| Crystal | E_g (eV) |
|---|---|
| neodymium tin oxide | 3.5 |
| AgAlSnSe4 | 1.85 |